Measured properties

Task: give the experimental result for KTlO2 (R-3m, CsCl2I type).
Answer: unit cell a = 3.43 Å

Q: What unit cell has been measured for CaZn(OH)AsO4 (austinite)?
A: a = 7.51 Å, b = 9.04 Å, c = 5.93 Å.

Q: What unit cell has been measured for CaAl4O7 (monoclinic)?
A: a = 12.89 Å, b = 8.88 Å, c = 5.45 Å.

Q: What unit cell has been measured for SmF3 (YF3 type)?
A: a = 6.68 Å, b = 7.06 Å, c = 4.41 Å.

Q: What unit cell has been measured for Cs0.3MoS2 (2H)?
A: c = 19.61 Å.

Q: What unit cell has been measured for Ba(Lu0.5Nb0.5)O3 (perovskite, (NH4)3FeF6 structure)?
A: a = 8.36 Å.

Q: What unit cell has been measured for Na4Cu2S3 (I41/a, tetragonal)?
A: a = 9.47 Å, c = 36.64 Å.

Q: What unit cell has been measured for Zr0.28Rh0.72 (Pm-3m, Cu3Au type, quenched from 1500 C)?
A: a = 3.92 Å.

Task: give the experimental result for NaAl5O8 (β-alumina).
Answer: unit cell a = 5.61 Å

Task: give the experimental result for Ti0.1W0.9 (Im-3m, bcc).
Answer: unit cell a = 3.16 Å

Task: give the experimental result for Ba2Mo15Se19 (R-3c, In2Mo15Se19 type).
Answer: unit cell a = 9.82 Å, c = 57.54 Å

Q: What unit cell has been measured for Ca(Yb0.5Ta0.5)O3 (perovskite, monoclinic)?
A: a = 4.01 Å, b = 4 Å, c = 4.01 Å.

Q: What unit cell has been measured for NpBr3 (β, PuBr3 type)?
A: a = 12.66 Å, b = 4.12 Å, c = 9.16 Å.

Task: give the experimental result for Ag2ZnSnS4 (tetragonal).
Answer: unit cell c = 10.78 Å

Task: give the experimental result for Ti67.6Al21.1Nb10.3Si1.0 (P63/mmc, α2, phase within two-phase alloy, composition by EDS, along c).
Answer: unit cell c = 4.65 Å

Task: give the experimental result for Ti5Si3 (hexagonal).
Answer: unit cell c = 5.14 Å